formula, source, unit cell
PbCr2S4 (hexagonal), lab-measured, a = 21.411 Å
"FeSbTe (arsenopyrite type, 298 K)", lab-measured, b = 6.45 Å
NaNiF3 (GdFeO3 type), lab-measured, "a = 5.365 Å, b = 5.528 Å, c = 7.689 Å"
SnCl4(S8O)2, lab-measured, "a = 8.212 Å, b = 13.319 Å, c = 20.717 Å"